Values from experiment

- Cs2Sn3Se7 (monoclinic): unit cell (experimental) a = 23.21 Å, b = 13.68 Å, c = 14.66 Å
- GeS (orthorhombic): unit cell (experimental) a = 4.3 Å, b = 10.44 Å, c = 3.65 Å
- Ca0.5Th0.5VO4 (I41/amd, zircon): unit cell (experimental) a = 7.27 Å, c = 6.45 Å
- Na6CdS4 (hexagonal): unit cell (experimental) a = 9.12 Å, c = 6.97 Å
- NaNbGeO5 (low-temperature CaTiSiO5 type): unit cell (experimental) a = 6.8 Å, b = 8.91 Å, c = 7.52 Å
- Tc (P63/mmc, hcp, 293 K): unit cell (experimental) a = 2.74 Å, c = 4.4 Å
- Ag2O (P-3m1, anti-CdI2 type, high-temperature/high-pressure form): unit cell (experimental) a = 3.07 Å, c = 4.94 Å
- Mg0.884Al0.116 (P63/mmc, A3 (hcp), solid solubility limit): unit cell (experimental) a = 3.17 Å, c = 5.16 Å
- (NH4)2MoO2Cl4 (Fm-3m, K2PtCl6 type): unit cell (experimental) a = 9.76 Å
- SiO2 (P63/mmc, high tridymite (hexagonal), high-temperature form, called alpha in source): unit cell (experimental) a = 5.04 Å, c = 8.25 Å
- Pt3(NH3)6(OH)3(NO3)3: unit cell (experimental) a = 9.68 Å, b = 12.51 Å, c = 8.83 Å
- Zn2VO4 (Fd-3m, spinel): unit cell (experimental) a = 8.38 Å
- Fe (Fm-3m, γ (fcc), high-temperature phase): unit cell (experimental) a = 3.63 Å
- Pb3(SeO3)Cl4(H2O) (orlandiite): unit cell (experimental) b = 8.43 Å
- ZnIn2S4 (polytype VIa): unit cell (experimental) a = 3.85 Å, c = 74.04 Å
- Nb0.35Ti0.65 (polycrystal, bcc, cold-worked wire): unit cell (experimental) a = 3.28 Å
- Y3Fe62B14 (metastable cubic phase): unit cell (experimental) a = 12.35 Å
- Li2ThN2 (P-3): unit cell (experimental) c = 5.54 Å
- FeWO4 (ferberite): unit cell (experimental) a = 4.72 Å, b = 5.7 Å, c = 4.96 Å
- RhSi (P213, FeSi type): unit cell (experimental) a = 4.68 Å
- KCrF4 (orthorhombic, 298 K): unit cell (experimental) a = 15.76 Å, b = 7.43 Å, c = 18.38 Å
- MnSiO3 (pyroxmangite, P-1 cell, synthetic): unit cell (experimental) a = 6.73 Å, b = 7.6 Å, c = 17.45 Å
- NdCo12B6 (R-3m, SrNi12B6 type, 298 K): unit cell (experimental) a = 9.49 Å
- Pr4Pt9Al13 (polycrystal): unit cell (experimental) a = 4.16 Å, b = 11.42 Å, c = 19.76 Å